Laboratory data

In the laboratory, InSb (F-43m, zincblende, averaged over directions, light holes) shows a hole mass of 0.014 m_e.